Values from experiment

CdSiAs2 (I-42d, chalcopyrite, 298 K) | measured | band gap 1.6 eV
Si3N4 (amorphous, film, LPCVD at 900 C) | measured | band gap 5.0 eV
Ar (solid, exciton absorption series limit, 4.2 K) | measured | band gap 14.16 eV
SiC (F-43m, 3C, 300 K) | measured | band gap 2.2 eV